[measured] SiC (P63mc, 4H, donor, cubic Si site, for P): defect level below the conduction band = 120 meV
[measured] Si (double donor, first donor level (0/+), optical ionization, for S): defect level below the conduction band = 318 meV
[measured] SiC (P63mc, 6H, donor, deeper nitrogen level, for N): defect level below the conduction band = 138 meV
[measured] GaAs (F-43m, zincblende, donor, Ga site, 1s ground state, for Ge): defect level below the conduction band = 5.88 meV